composition, source, bulk plasmon energy [eV]
"C (polycrystal, graphite, pi+sigma plasmon)", measured, 27
Na, measured, 5.75
"SiO2 (amorphous, film, thermally grown, 500 eV primary beam, second-derivative spectrum)", measured, 22.3
"C (graphite, pi plasmon only, not all valence electrons)", measured, 7.2
"C (P63/mmc, graphite, π+σ plasmon, from optical energy-loss function)", measured, 25
"ZnO (P63mc, wurtzite, approximate, cleaved surface in UHV)", measured, 19
PbS, measured, 14.9
Ge, measured, 16
In2O3 (loss from In 3d3/2 line), measured, 18.8
Al (energy where real permittivity is zero), measured, 15.1
"SiO2 (average from 2p loss, variable)", measured, 23
B (amorphous), measured, 22.7
InN, measured, 16
C (graphite), measured, 26
In (small In islands on ion-bombarded InP surface), measured, 11.7
"C (Fd-3m, diamond, C(111) surface, first bulk plasmon loss)", measured, 33.8
Si, measured, 16.45
"SiO2 (amorphous, film)", measured, 22.5
"C (graphite, pi plasmon, not the pi+sigma plasmon)", measured, 7
"Al (polycrystal, small q)", measured, 15
Bi (most intense loss band), measured, 13
"BaF2 (film, plasmon of metal-ion outer p electrons, not the valence plasmon)", measured, 26.4
Al (film), measured, 14.8
Mg, measured, 10.4